Reported measurements

Q: What core-level binding energy has been measured for La2O3 (powder, La 3d5/2, catalyst support with residual nitrate, for La)?
A: 835 eV.

Q: What core-level binding energy has been measured for Cu2O (2p3/2, C 1s at 284.8 eV, deconvoluted peak on dealloyed brass surface, for Cu)?
A: 932.2 eV.

Task: give the experimental result for NaBiO3 (4f7/2, for Bi).
Answer: core-level binding energy 159.3 eV

Task: give the experimental result for Bi (5s, for Bi).
Answer: core-level binding energy 159.3 eV

Q: What core-level binding energy has been measured for Pb (3d5/2, for Pb)?
A: 2484 eV.

Task: give the experimental result for Ga (3p3/2, for Ga).
Answer: core-level binding energy 103.5 eV

Q: What core-level binding energy has been measured for Ni30Au70 (3p1/2,3/2 unresolved, for Ni)?
A: 66 eV.

Q: What core-level binding energy has been measured for Co (2p3/2, for Co)?
A: 779 eV.

Task: give the experimental result for Sr (N1, for Sr).
Answer: core-level binding energy 38 eV

Task: give the experimental result for K8CeMo12O42 (4d, C 1s = 285 eV, for Ce).
Answer: core-level binding energy 112.1 eV

Task: give the experimental result for Zr (3d5/2, for Zr).
Answer: core-level binding energy 180 eV

Q: What core-level binding energy has been measured for TiO2 (2p1/2, for Ti)?
A: 464.4 eV.

Q: What core-level binding energy has been measured for La0.85Sr0.15MnO3 (powder, rhombohedral perovskite, O 1s, lattice O2- peak, C 1s at 284.8 eV, for O)?
A: 529.31 eV.

Q: What core-level binding energy has been measured for Bi (5p3/2, for Bi)?
A: 92.4 eV.

Q: What core-level binding energy has been measured for Ni2O3(H2O)6 (2p1/2, for Ni)?
A: 873.1 eV.

Q: What core-level binding energy has been measured for PbBr2 (4f7/2, for Pb)?
A: 138.8 eV.